Laboratory data

(CdSO4)3(H2O)8 | measured | unit cell a = 14.818 Å, b = 11.903 Å, c = 9.468 Å
Mg(HCO3)(OH)(H2O)2 (nesquehonite) | measured | unit cell a = 7.705 Å, b = 5.367 Å, c = 12.121 Å
Mn2SiO4 (olivine) | measured | unit cell a = 4.871 Å, b = 10.636 Å, c = 6.232 Å
YbP (Fm-3m, NaCl type) | measured | unit cell a = 5.554 Å
Bi2Sr2CaCu2O8.15 (orthorhombic) | measured | unit cell a = 5.4 Å, b = 5.41 Å, c = 30.9 Å
ZrCr2 (Fd-3m, C15, baked) | measured | unit cell a = 7.198 Å
Cu2Se (fcc, 443 K) | measured | unit cell a = 5.85 Å
Cu0.903Zn0.097 (polycrystal, annealed and quenched, 10 wt.% Zn) | measured | unit cell a = 3.638 Å
ThTl3 (Pm-3m, powder, L12, 298 K) | measured | unit cell a = 4.748 Å
CsHgBr3 (perovskite type) | measured | unit cell a = 5.77 Å
Ti2AlN (P63/mmc, Cr2AlC type) | measured | unit cell c = 13.61 Å
ZrO2 (orthorhombic) | measured | unit cell a = 5.016 Å, b = 5.016 Å, c = 5.23 Å
Ta (Im-3m, bcc, 298 K) | measured | unit cell a = 3.29 Å
Ca3Ga2Ge3O12 (Ia-3d, garnet) | measured | unit cell a = 12.251 Å
CaSO4 (anhydrite) | measured | unit cell a = 6.99 Å, b = 7 Å, c = 6.24 Å
Ca2Y8(SiO4)6O2 (P63/m, apatite) | measured | unit cell a = 9.34 Å, c = 6.77 Å
Tl2Ba2CaCu2O8 (2212, tetragonal) | measured | unit cell a = 3.8 Å, c = 29.4 Å
LiFePO4 (olivine) | measured | unit cell b = 6.01 Å
BaFCl (P4/nmm, PbFCl type) | measured | unit cell a = 4.394 Å
ReSi2 (tetragonal) | measured | unit cell a = 3.128 Å, c = 7.676 Å
BaTiSi3O9 (P-6c2, benitoite) | measured | unit cell a = 6.6 Å, c = 9.71 Å
HoO(OH) (monoclinic) | measured | unit cell a = 5.96 Å, b = 3.63 Å, c = 4.29 Å
DyMn2O5 (298 K) | measured | unit cell b = 8.49 Å
Ti3InC (Pm-3m, perovskite) | measured | unit cell a = 4.199 Å
Sr (Im-3m, β, bcc, above 547 C) | measured | unit cell a = 4.87 Å
In2Se3 (α (hR5), low temperature) | measured | unit cell a = 4.05 Å, c = 28.77 Å
Al0.782Ga0.218N (film, wurtzite, strained 1.6 um epitaxial film on silicon, Al content from EDX) | measured | unit cell a = 3.134 Å, c = 5.029 Å
YPO4(H2O)2 (churchite) | measured | unit cell a = 5.578 Å, b = 15.006 Å, c = 6.275 Å
AuCd (orthorhombic) | measured | unit cell a = 3.144 Å, b = 4.851 Å, c = 4.745 Å
BN (E-BN) | measured | unit cell a = 11.14 Å, b = 8.06 Å, c = 7.4 Å
Nd3Ni13B2 (P6/mmm, 298 K) | measured | unit cell c = 10.921 Å
GdBa2Cu3O7 | measured | unit cell a = 3.845 Å, b = 3.898 Å, c = 11.732 Å